Experimental results

PbS (film, direct, epitaxial film, optical absorption, 373 K) by measurement -> optical gap 0.45 eV